Laboratory data

When GaP (double donor, second ionisation (4+/5+), optical ionisation energy, for P antisite on Ga site) is measured, the defect level below the conduction band is 1.1 eV. When Ge (donor, low concentration, for P) is measured, the defect level below the conduction band is 0.012 eV. When Si (donor, for As) is measured, the defect level below the conduction band is 0.055 eV. Researchers measured Si (donor, substitutional, for P) and found that its defect level below the conduction band is 0.045 eV. When SnO2 (donor, for O vacancy) is measured, the defect level below the conduction band is 0.15 eV. When Si (electron trap, for FeVO complex (Fe, vacancy, oxygen)) is measured, the defect level below the conduction band is 0.365 eV. Researchers measured Si (acceptor, interstitial Ti, for Ti) and found that its defect level below the conduction band is 0.09 eV. When GaN (deep level in Si-doped GaN, for Si) is measured, the defect level below the conduction band is 0.59 eV. Researchers measured CdF2 (Fm-3m, fluorite, donor, Sm on Cd site, after heating in Cd vapor, for Sm) and found that its defect level below the conduction band is 0.085 eV. When Ge (acceptor, upper level, substitutional, for Pt) is measured, the defect level below the conduction band is 0.2 eV. When Si (for Hg) is measured, the defect level below the conduction band is 0.35 eV. Researchers measured GaAs (donor, low concentration, for C) and found that its defect level below the conduction band is 0.006 eV. Researchers measured GaAs (second donor level of double donor, in p-type Zn-doped GaAs, for As antisite) and found that its defect level below the conduction band is 1 eV. When C (Fd-3m, diamond, donor, single substitutional, type Ib, for N) is measured, the defect level below the conduction band is 1.7 eV. When Si (acceptor, Si-E center, electron-irradiated n-type, for vacancy-phosphorus pair) is measured, the defect level below the conduction band is 0.4 eV. Researchers measured Si (donor, PtH-related, for Pt-H complex) and found that its defect level below the conduction band is 0.5 eV.